{"formula": "Ru (M2 edge (3p1/2), for Ru)", "source": "experimental", "core-level binding energy [eV]": 483.5}
{"formula": "NiO (Ni 2p3/2, referenced to C 1s 285.0 eV, for Ni)", "source": "experimental", "core-level binding energy [eV]": 854.6}
{"formula": "K8CeMo12O42 (3d3/2, C 1s = 285 eV, for Mo)", "source": "experimental", "core-level binding energy [eV]": 236}
{"formula": "MgO (1s, referenced to C 1s at 285.0 eV, for O)", "source": "experimental", "core-level binding energy [eV]": 530.2}
{"formula": "Tm (4s, for Tm)", "source": "experimental", "core-level binding energy [eV]": 472}
{"formula": "Zn (3p3/2, for Zn)", "source": "experimental", "core-level binding energy [eV]": 88.6}
{"formula": "ZnO (1s, C 1s reference 285.0 eV, for O)", "source": "experimental", "core-level binding energy [eV]": 530.8}
{"formula": "Na2TiF6 (1s, for Na)", "source": "experimental", "core-level binding energy [eV]": 1071.4}
{"formula": "Al2Si2O5(OH)4 (halloysite, 2p, some interlayer water present, for Si)", "source": "experimental", "core-level binding energy [eV]": 103.2}
{"formula": "K (3s (M I), for K)", "source": "experimental", "core-level binding energy [eV]": 34.8}
{"formula": "V2O3 (V 2p1/2, for V)", "source": "experimental", "core-level binding energy [eV]": 523.3}
{"formula": "Ga (2p3/2, for Ga)", "source": "experimental", "core-level binding energy [eV]": 1116.4}